Laboratory data

Measurements on C (Fd-3m, film, diamond, CVD polycrystalline film) yield a Young's modulus of 891 GPa.
Measurements on Cu0.71Zn0.29 (polycrystal, 70Cu-30Zn brass, quarter-hard) yield a Young's modulus of 110 GPa.